Laboratory data

| formula | cohesive energy [kJ/mol], lab-measured |
|---|---|
| Mo (Im-3m, bcc, heat of sublimation) | 652.9 |
| Sc (heat of atomization at 25 C, 298 K) | 375 |
| Fe2O3 (atomisation enthalpy at 298 K, 298.15 K) | 2404.3 |
| Cs | 79.8 |
| Os (standard enthalpy of atomisation at 298 K, 298 K) | 787 |
| Ho (P63/mmc, hcp, sublimation enthalpy at 298 K, 298 K) | 300.8 |
| Al (fcc, heat of atomization) | 326 |
| Se (standard atomisation enthalpy, 298 K) | 227 |
| Pt (standard enthalpy of atomisation, 298 K) | 566 |
| Co (standard atomisation enthalpy) | 425 |
| Os (enthalpy of atomisation at 298 K, 298 K) | 787 |
| Sr (standard enthalpy of atomisation at 298.15 K, 298 K) | 161.2 |
| Rb (Im-3m, bcc (W type), sublimation enthalpy) | 81.6 |
| Zn (enthalpy of vaporization from solid) | 131 |
| Kr (Fm-3m, fcc, extrapolated to 0 K) | 11.2 |
| Pd (standard enthalpy of atomization) | 378 |
| Zn (sublimation enthalpy at 298 K, 298 K) | 131 |
| Tl (standard enthalpy of atomisation) | 185 |
| Sb (enthalpy of atomization at 25 C, 298 K) | 262 |
| Ca (enthalpy of atomisation at 298.15 K, 298 K) | 179 |
| Er (enthalpy of atomisation at 298 K, not 0 K, 298 K) | 316.4 |
| TlI | 425 |
| CaCl2 (enthalpy of atomisation at 298 K, 298.15 K) | 1217.4 |
| Al (standard enthalpy of atomization at 25 C, most stable form, 298 K) | 314 |
| Hf (enthalpy of formation of monatomic gas at 298 K, 298 K) | 620.1 |
| Cs (enthalpy of atomisation at 25 C, 298 K) | 78 |
| Ba (standard enthalpy of atomisation at 298.15 K, 298 K) | 179 |
| Sn | 301.7 |
| Eu (enthalpy of atomization from standard state, 298 K) | 178 |
| V (enthalpy of sublimation at 25 C, 298 K) | 510.2 |
| Y (standard enthalpy of atomization) | 425 |
| Po (enthalpy of atomisation at 298.15 K, 298.15 K) | 146 |